Measured properties

compound	unit cell (experimental)
Tm2O2S (P-3m1, La2O3 type)	a = 3.747 Å, c = 6.538 Å